Experimental results

As measured, Pt (average over temperature range of specific-heat data, calorimetric) is found to have a Debye temperature of 225 K.

As measured, Ba is found to have a Debye temperature of 110 K.

Pb (from low-temperature heat capacity, calorimetric) was studied experimentally, and its Debye temperature equals 105 K.

As measured, YB12 is found to have a Debye temperature of 1040 K.

As measured, Yb2O3 (Ia-3, polycrystal, Mn2O3 type, elastic, 298 K) is found to have a Debye temperature of 385 K.

As measured, Sr (from specific heat at T near half the Debye temperature, calorimetric) is found to have a Debye temperature of 170 K.

Li was studied experimentally, and its Debye temperature equals 340 K.

As measured, W (from room-temperature elastic constants, elastic, 298 K) is found to have a Debye temperature of 384 K.

Sn24P19.3Br8 (inverse clathrate, from framework 16i position only, diffraction) was studied experimentally, and its Debye temperature equals 260 K.

As measured, Si (cubic) is found to have a Debye temperature of 645 K.

As measured, Li2IrSi3 (P31c, trigonal, calorimetric) is found to have a Debye temperature of 484 K.

As measured, Pb (diffraction, 78 to 293 K) is found to have a Debye temperature of 89 K.